Table 9. Band gap of some solids
Material	Eg (eV)
Cr₂B₅	0
CrB	0